The band gap is 0 eV for SrRu4Sb12, 2.34 eV for Cs2Sb2Sn3S10, 1.1 eV for InSbSe3, 1.2 eV for Sb2Se3, 1.4 eV for Pb7Sb8S19 and 0.2 eV for GeSbBiTe4.